CeRu2Al10 (amorphous, film, sputtered, nominal composition, high-temperature region, for Ce) was studied experimentally, and its effective paramagnetic moment equals 1.2 μB. As measured, Er (polycrystal, per Er atom, for Er) is found to have an effective paramagnetic moment of 9.9 μB. As measured, CoGaAlO4 (Fd-3m, spinel, quenched from 1073 K, for Co) is found to have an effective paramagnetic moment of 4.9 μB. CeRh2Ge2 (I4/mmm, ThCr2Si2 type, for Ce) was studied experimentally, and its effective paramagnetic moment equals 2.5 μB. LaCo12B6 (R-3m, for Co) was studied experimentally, and its effective paramagnetic moment equals 1.9 μB. BaTbF6 (for Tb) was studied experimentally, and its effective paramagnetic moment equals 8.2 μB. Pr0.5Y0.5Ni2 (Fd-3m, C15 (MgCu2 type), for Pr) was studied experimentally, and its effective paramagnetic moment equals 3.7 μB. As measured, Na2KTiF6 (for Ti, 293 K) is found to have an effective paramagnetic moment of 1.9 μB. As measured, TbN (Fm-3m, NaCl type, for Tb) is found to have an effective paramagnetic moment of 9.7 μB. As measured, CeC2 (for Ce, 293 K) is found to have an effective paramagnetic moment of 2.2 μB. BaIrO3 (9R, modified Curie-Weiss fit, approximate, for Ir) was studied experimentally, and its effective paramagnetic moment equals 0.13 μB. K3CoF6 (for Co) was studied experimentally, and its effective paramagnetic moment equals 5.5 μB.